Experimental results

By experiment, one obtains for Fe80B20 (amorphous, film, sputtered, from high-field paraeffect) a spin-wave stiffness of 100 meV Å². By experiment, one obtains for CoS2 (Pa-3, pyrite, along [111], 78 K) a spin-wave stiffness of 118 meV Å². By experiment, one obtains for Fe0.406Ni0.594 (extrapolated to 0 K, 0 K) a spin-wave stiffness of 300 meV Å². By experiment, one obtains for Fe (α) a spin-wave stiffness of 310 meV Å². Measurements on Ni3Fe yield a spin-wave stiffness of 300 meV Å². By experiment, one obtains for (Fe0.75Mn0.25)75P16B6Al3 (amorphous) a spin-wave stiffness of 21 meV Å². By experiment, one obtains for Fe0.632Ge0.368 (amorphous, film, extrapolated to 0 K, 0 K) a spin-wave stiffness of 120.4 meV Å². By experiment, one obtains for Fe0.598Ni0.402 a spin-wave stiffness of 131.7 meV Å². Measurements on Fe (at 0 K, from T^3/2 law fit) yield a spin-wave stiffness of 270 meV Å².